As measured, S (at 589 nm, orthorhombic, middle principal value) is found to have a refractive index of 2.04.
As measured, H2(NH4)Fe(PO4)2 (at 589 nm, least principal value) is found to have a refractive index of 1.66.
Bi2O3 (film, visible) was studied experimentally, and its refractive index equals 2.45.
ZnS was studied experimentally, and its refractive index equals 2.29.